By experiment, one obtains for Y7O6F9 (7F orthorhombic fluorite superstructure) a unit cell of a = 5.42 Å, b = 38.58 Å, c = 5.527 Å.
Measurements on Li7Pb2 (hexagonal) yield a unit cell of a = 4.751 Å.
Measurements on Fe2.12Mg0.81O4 (powder, maghemite) yield a unit cell of a = 8.354 Å, c = 24.99 Å.
Measurements on PbF2 (orthorhombic C23) yield a unit cell of a = 6.442 Å, b = 3.899 Å, c = 7.65 Å.
By experiment, one obtains for Cs2PoBr6 (face-centered cubic) a unit cell of a = 10.99 Å.
Measurements on UOS (P4/nmm) yield a unit cell of c = 6.685 Å.
Measurements on TiS2 (P-3m1, 1T) yield a unit cell of c = 5.694 Å.
Measurements on Mg2TiO4 (Fd-3m, spinel) yield a unit cell of a = 8.4 Å.
Measurements on Na3O(CN) (Pm-3m, powder, anti-perovskite) yield a unit cell of a = 4.56 Å.
By experiment, one obtains for MoCoSi (P63/mmc, MgZn2 type) a unit cell of a = 4.745 Å.
Measurements on Bi3GaSb2O11 (cubic) yield a unit cell of a = 9.49 Å.
Measurements on LiV2O4 (Fd-3m, spinel) yield a unit cell of a = 8.22 Å.
By experiment, one obtains for GeBi4Te7 (trigonal) a unit cell of a = 4.348 Å.
By experiment, one obtains for Rh2As (Fm-3m, α, anti-CaF2 type (C1)) a unit cell of a = 5.675 Å.
By experiment, one obtains for AgGaGeS4 a unit cell of a = 12.028 Å, b = 22.918 Å, c = 6.874 Å.
Measurements on Tl4PbSe3 (tetragonal) yield a unit cell of a = 8.511 Å.
By experiment, one obtains for CrY2S4 (orthorhombic, cell with halved c) a unit cell of a = 12.52 Å.
Measurements on NdAu2Si2 (I4/mmm, powder, ThCr2Si2 type) yield a unit cell of c = 10.17 Å.
Measurements on NaCaB5O9(H2O)8 (ulexite) yield a unit cell of a = 8.73 Å, b = 12.75 Å, c = 6.7 Å.
Measurements on Nb6Sn5 (orthorhombic) yield a unit cell of a = 5.65 Å, b = 9.17 Å, c = 16.93 Å.
Measurements on Cu2Pb7(SO4)4(SiO4)2(OH)2 (wherryite) yield a unit cell of c = 9.142 Å.
Measurements on CoTiO3 (R-3, ilmenite type, 298 K) yield a unit cell of a = 5.066 Å, c = 13.918 Å.
Measurements on Li5TiP3 (Fm-3m, fluorite type) yield a unit cell of a = 5.96 Å.
By experiment, one obtains for SmNiGe3 (SmNiGe3 type) a unit cell of a = 21.657 Å, b = 4.102 Å, c = 4.092 Å.